Values from experiment

As measured, Se (α-Se (monoclinic Se8), for Se-Se) is found to have a bond length of 2.32 Å.
CaS (for Ca-S) was studied experimentally, and its bond length equals 2.846 Å.
Ca3Si2O10H6 (afwillite, Si(1)-O(1), for Si-O) was studied experimentally, and its bond length equals 1.61 Å.
TaSe2 (CdX2 type, for Ta-Se) was studied experimentally, and its bond length equals 2.59 Å.
As measured, K2MoO(O2)F4(H2O) (Mo to terminal oxo oxygen, for Mo-O) is found to have a bond length of 1.64 Å.
As measured, NaAlSi2O6 (mean over SiO4 tetrahedra, for Si-O) is found to have a bond length of 1.623 Å.
Bi (amorphous, film, first peak of radial distribution function, for Bi-Bi, 4.2 K) was studied experimentally, and its bond length equals 3.28 Å.
As measured, NaBr (face-centered cubic alkali halide, for Na-Br) is found to have a bond length of 2.98 Å.
As measured, ZrSiO4 (high-pressure phase, longer of two Zr-O distances, for Zr-O) is found to have a bond length of 2.26 Å.
FePb4Sb6S14 (jamesonite, shortest bond, second Sb site, for Sb-S) was studied experimentally, and its bond length equals 2.43 Å.
CsNb6I11 (within Nb6 cluster, for Nb-Nb) was studied experimentally, and its bond length equals 2.835 Å.
As measured, Fe2TiO5 (pseudobrookite, 2 middle of 6 bonds, for Ti-O) is found to have a bond length of 1.98 Å.
As measured, Rb2Mo6Se6 (P63/m, Tl2Mo6Se6 type, within Mo3 triangle, for Mo-Mo) is found to have a bond length of 2.656 Å.
IrSb3 (Im-3, CoAs3 type (skutterudite), for Sb-Sb) was studied experimentally, and its bond length equals 2.904 Å.
As measured, Ca3Si2O10H6 (afwillite, Si(2)-O(6), for Si-O) is found to have a bond length of 1.58 Å.
As measured, YBa2Cu3O6.81 (Pmmm, orthorhombic, Y-O(3) bond, for Y-O) is found to have a bond length of 2.381 Å.